Values from experiment

As measured, Mg0.8Fe0.2SiO3 (orthopyroxene) is found to have a Poisson's ratio of 0.208. As measured, Ni3Al (polycrystal, 298 K) is found to have a Poisson's ratio of 0.305. As measured, Mg58.5Cu30.5Y11 (amorphous) is found to have a Poisson's ratio of 0.318. As measured, Al2O3 (ceramic, nominal 99.5% Al2O3, specific gravity 3.89, 298 K) is found to have a Poisson's ratio of 0.22. SiC was studied experimentally, and its Poisson's ratio equals 0.181. Cu (isotropic) was studied experimentally, and its Poisson's ratio equals 0.343. As measured, Pb (298 K) is found to have a Poisson's ratio of 0.43. SnSe (α) was studied experimentally, and its Poisson's ratio equals 0.22. BeO (ceramic, 99.5% BeO, specific gravity 2.88) was studied experimentally, and its Poisson's ratio equals 0.29. SiO2 (α-quartz, adiabatic, isotropic average from single-crystal data, 298 K) was studied experimentally, and its Poisson's ratio equals 0.078. AlPO4 (α-quartz type, Hill average from single-crystal constants, 298 K) was studied experimentally, and its Poisson's ratio equals 0.09. As measured, MgO (Fm-3m, rock salt, Hill average of single-crystal elastic constants, 298 K) is found to have a Poisson's ratio of 0.182. As measured, Fe (bcc) is found to have a Poisson's ratio of 0.293. FeS2 (Pa-3, pyrite) was studied experimentally, and its Poisson's ratio equals 0.15. As measured, Hg (solid, 83 K) is found to have a Poisson's ratio of 0.364. Pr (polycrystal, 298 K) was studied experimentally, and its Poisson's ratio equals 0.28. Ge (298 K) was studied experimentally, and its Poisson's ratio equals 0.27. SiC (ceramic, α, sintered, 1273 K) was studied experimentally, and its Poisson's ratio equals 0.118. Cu (typical value for pipe material) was studied experimentally, and its Poisson's ratio equals 0.34. Cu (commercial purity) was studied experimentally, and its Poisson's ratio equals 0.324. As measured, LiAlSiO4 (β, from measured elastic constants, load along c, along c) is found to have a Poisson's ratio of 0.35. Mn0.524Zn0.389Fe2.12O4 (polycrystal, apparent density 4.93 g/cm3) was studied experimentally, and its Poisson's ratio equals 0.33. Au (fcc, commercial purity) was studied experimentally, and its Poisson's ratio equals 0.42. As measured, Bi (R-3m, A7) is found to have a Poisson's ratio of 0.332.